Values from experiment

- Ce (γ, 298 K): thermal conductivity (measured) 0.113 W/(cm K)